Laboratory data

NaAl11O17 (β-Al2O3, for Na) was studied experimentally, and its activation energy of ionic conduction equals 0.13 eV.
LiHf2(PO4)3 (ceramic, NASICON-type, solid-state reaction, for Li) was studied experimentally, and its activation energy of ionic conduction equals 0.77 eV.
Ga2O3(H2O)4 (hydrous oxide, proton conduction, for H) was studied experimentally, and its activation energy of ionic conduction equals 0.35 eV.
As measured, K1.9Mg0.95Si1.05O4 (Fd-3m, cubic, for K) is found to have an activation energy of ionic conduction of 0.35 eV.